{"formula": "CaCO3 (calcite, along c)", "source": "experimental", "static permittivity": 8.29}
{"formula": "MgF2 (in the basal plane)", "source": "experimental", "static permittivity": 5.44}
{"formula": "LiIO3 (point group 6, in the basal plane)", "source": "experimental", "static permittivity": 8}
{"formula": "Ba8Ta6ZnO24 (ceramic, microwave frequency)", "source": "experimental", "static permittivity": 28.85}